Values from experiment

Measurements on Sr(OH)2 yield a heat of fusion of 21 kJ/mol.
By experiment, one obtains for Li a heat of fusion of 3 kJ/mol.